Measured properties

Measurements on LaGe2 (orthorhombic) yield a superconducting temperature of 1.5 K.